Measured properties

Experiment gives Al2SiO4F2 (at 589 nm, topaz, natural topaz from greisen, least principal value) a refractive index of 1.608.

Experiments find that GaN (long-wavelength electronic limit n_inf, extrapolated, in the basal plane) has a refractive index of 2.35.

Experiment gives SnO2 (P42/mnm, at 589 nm, cassiterite, in the basal plane, 298 K) a refractive index of 1.997.

Experiments find that TiO2 (P42/mnm, rutile, average index, visible) has a refractive index of 2.71.

Experiments find that CaF2 (infrared window data) has a refractive index of 1.4.

Experiment gives Al2O3 (at 58.4 nm) a refractive index of 0.74.

Experiments find that SiO2 (stishovite) has a refractive index of 1.8.

Experiment gives Al2O3 (film, at 550 nm, sputtered film) a refractive index of 1.63.